Laboratory data

Task: give the experimental result for KReO4 (for Re-O, 150 K).
Answer: bond length 1.736 Å

Task: give the experimental result for Fe2.08Si0.92O4 (Fd-3m, spinel, tetrahedral site, mixed Fe/Si average, for Si-O).
Answer: bond length 1.667 Å

Q: What bond length has been measured for BaS (for Ba-S)?
A: 3.17 Å.

Q: What bond length has been measured for GaN (F-43m, zincblende, derived from measured lattice constant, for Ga-N)?
A: 1.953 Å.

Task: give the experimental result for Lu (to 6 neighbours in adjacent layers, for Lu-Lu, 298 K).
Answer: bond length 3.434 Å

Task: give the experimental result for K2MoOCl5 (halogen trans to halogen, for Mo-Cl).
Answer: bond length 2.4 Å

Task: give the experimental result for CuCo2S4 (Fd-3m, powder, carrollite, octahedral site, for Co-S).
Answer: bond length 2.253 Å

Task: give the experimental result for ZnTe (four-coordinate Zn, for Zn-Te).
Answer: bond length 2.64 Å